Values from experiment

Sr2MgOsO6 | experimental | magnetic order antiferromagnetic
CsNiCl3 (quasi-one-dimensional) | experimental | magnetic order antiferromagnetic